| compound | unit cell, measured |
|---|---|
| UPt2 | a = 5.6 Å, b = 9.68 Å, c = 4.12 Å |
| K2(UO2)2O3 | a = 6.931 Å, b = 7.69 Å, c = 6.984 Å |
| ErCoO3 (orthorhombic perovskite, Pbnm) | a = 5.121 Å, b = 5.419 Å, c = 7.352 Å |
| Na3AsO3S(H2O)12 (213 K) | a = 9.22 Å, b = 12.831 Å, c = 13.906 Å |
| B (hexagonal cell, 105 atoms) | a = 10.96 Å, c = 23.89 Å |
| NaNb3O8 (powder, orthorhombic, Pbam or Pba2) | a = 12.372 Å, b = 37.1 Å, c = 3.954 Å |
| Sr(Ni0.5Mo0.5)O3 (tetragonal) | a = 3.924 Å, c = 3.947 Å |
| Bi2WO6 (powder) | a = 5.436 Å, b = 16.433 Å, c = 5.458 Å |
| SrFeO2.5 (brownmillerite (orthorhombic)) | a = 5.53 Å, b = 15.54 Å, c = 5.666 Å |
| Mn2VAl (Fm-3m, polycrystal, L2_1 Heusler, annealed, 298 K) | a = 5.897 Å |
| WB (oC8) | a = 3.19 Å |
| BaEr2Se4 (CaFe2O4 type) | c = 4.18 Å |
| PbSc0.5Nb0.5O3 (perovskite, perovskite subcell, c/a = 1.002; true cell is a multiple) | a = 4.074 Å |
| Bi2O3 (bismite, monoclinic) | a = 7.48 Å, b = 8.14 Å, c = 5.83 Å |
| DyBa2Cu3O7 (ceramic, orthorhombic YBa2Cu3O7 type) | a = 3.82 Å, b = 3.88 Å, c = 11.66 Å |
| Rh2FeSn (tetragonally distorted L2_1, c/a=1.180, 298 K) | a = 5.85 Å |
| Ca10(SiO4)2.4(PO4)1.2(SO4)2.4Cl2 (powder, hexagonal) | a = 9.662 Å, c = 6.844 Å |
| Fe (Fm-3m, γ (fcc), above 912 °C) | a = 3.647 Å |
| FeTiH | c = 4.538 Å |
| FeSO4(H2O)7 (monoclinic, cell with Z = 8) | a = 15.33 Å, b = 6.5 Å, c = 20.08 Å |
| SmLiGe2 (CaLiGe2 type) | a = 7.741 Å, b = 3.873 Å, c = 10.488 Å |
| CaAl2Si2O8 (anorthite (triclinic)) | a = 8.21 Å, b = 12.95 Å, c = 14.16 Å |
| Cs2HfCl6 (Fm-3m, K2PtCl6 type) | a = 10.395 Å |
| EuFe0.75Mo0.25O3 (orthorhombic) | a = 5.374 Å, b = 5.633 Å, c = 7.708 Å |